composition	spontaneous polarisation (lab-measured) [μC/cm²]
SbSI (approximate; used for the first-order transition near the Curie point)	10
Bi4Ti3O12 (major component in the a-b plane, approximate, in the basal plane)	50